Experimental results

Cs (Im-3m, bcc, 293 K) | experimental | unit cell a = 6.176 Å
Al3(UO2)4(PO4)4(OH)5(H2O)5 (triangulite) | experimental | unit cell a = 10.39 Å, b = 10.56 Å, c = 10.6 Å